Laboratory data

composition, source, activation energy of ionic conduction [meV]
"MgSc2Se4 (spinel, migration barrier, approximate, ±90 meV, for Mg)", experimental, 370